Values from experiment

## Hg0.8Cd0.2Te (zinc blende, HgTe-like mode, p-type, 77 K)
Measured results
zone-centre LO phonon: 140 cm⁻¹

## SiC (P63mc, 2H, 298 K)
Measured results
zone-centre LO phonon: 968 cm⁻¹

## GaP0.977N0.023 (film, GaP-like mode, tensile strained layer on GaP, 298 K)
Measured results
zone-centre LO phonon: 401 cm⁻¹

## CdF2 (Fm-3m, fluorite, 298 K)
Measured results
zone-centre LO phonon: 380 cm⁻¹